Experimental results

Zr0.974Cr0.026 (for Cr, 1233 to 1373 K) | experimental | activation energy of diffusion 191.3 kJ/mol
Mg2SiO4 (forsterite, in O2, orientation unknown, for O, 1273 to 1773 K) | experimental | activation energy of diffusion 377.8 kJ/mol
Al2O3 (ceramic, tritium, for H, 873 to 1273 K) | experimental | activation energy of diffusion 183.08 kJ/mol
Fe (Fm-3m, γ, fcc, for Fe) | experimental | activation energy of diffusion 267.5 kJ/mol
Cu (polycrystal, for W, 1163 to 1306 K) | experimental | activation energy of diffusion 225.7 kJ/mol
Be0.33Cu0.67 (β, intrinsic diffusion, approximate composition, for Cu) | experimental | activation energy of diffusion 104.7 kJ/mol
In0.3Pb0.7 (polycrystal, for Ag, 403 to 523 K) | experimental | activation energy of diffusion 39.3 kJ/mol
Al2O3 (ceramic, for H, 1473 to 1723 K) | experimental | activation energy of diffusion 132 kJ/mol
Fe (α, ferromagnetic region, for Fe) | experimental | activation energy of diffusion 251 kJ/mol
MgO (representative literature value, for Mg) | experimental | activation energy of diffusion 326 kJ/mol
Ag (for Tl, 918 to 1073 K) | experimental | activation energy of diffusion 158.5 kJ/mol
Fe (bcc, for N) | experimental | activation energy of diffusion 76.8 kJ/mol
Ni0.322Pd0.678 (chemical interdiffusion, for Ni, 900 to 1200 K) | experimental | activation energy of diffusion 217.4 kJ/mol
Ho (polycrystal, for C, 873 to 1430 K) | experimental | activation energy of diffusion 125.6 kJ/mol
Fe (fcc, for C) | experimental | activation energy of diffusion 142.3 kJ/mol
Pt (for Pt) | experimental | activation energy of diffusion 278.4 kJ/mol
Ti (beta, first of two exponential terms, for Nb, 1273 to 1923 K) | experimental | activation energy of diffusion 165 kJ/mol
Fe0.98Sb0.02 (chemical diffusion, for Sb, 973 to 1223 K) | experimental | activation energy of diffusion 237 kJ/mol
Pb0.255Tl0.745 (polycrystal, for Tl, 479 to 596 K) | experimental | activation energy of diffusion 99.9 kJ/mol
Al2O3 (polycrystal, for Fe, 1173 to 1373 K) | experimental | activation energy of diffusion 112 kJ/mol
(NH4)3PMo12O40 (4.35 um particles, for Rb) | experimental | activation energy of diffusion 51.8 kJ/mol
Ge (for Ge) | experimental | activation energy of diffusion 318 kJ/mol
Fe (Fm-3m, γ, for N) | experimental | activation energy of diffusion 146 kJ/mol
(NH4)3PMo12O40 (9.20 um particles, for Rb) | experimental | activation energy of diffusion 49.4 kJ/mol
Cu (0-28.6 at.% Zn, for Zn, 910 to 1150 K) | experimental | activation energy of diffusion 176 kJ/mol
C (graphite, natural graphite crystals, for C, 2458 to 2620 K) | experimental | activation energy of diffusion 682 kJ/mol
Fe (γ, approximate value, for Ni) | experimental | activation energy of diffusion 283 kJ/mol
UO2 (for O) | experimental | activation energy of diffusion 273 kJ/mol
KAlSi3O8 (orthoclase, SrAl-KSi interdiffusion, Or93, in air, for Sr, along perpendicular to (001), 998 to 1348 K) | experimental | activation energy of diffusion 284.1 kJ/mol
Ag (for H, 947 to 1123 K) | experimental | activation energy of diffusion 30.11 kJ/mol
Ti (beta, second of two exponential terms, for Ni, 1203 to 1923 K) | experimental | activation energy of diffusion 220 kJ/mol
Al2O3 (for O) | experimental | activation energy of diffusion 636 kJ/mol